Reported measurements

## As2S5 (amorphous)
Measured results
longitudinal speed of sound: 2.22 km/s